{"formula": "HgS (298 K)", "source": "lab-measured", "formation enthalpy [kJ/mol]": -58.16}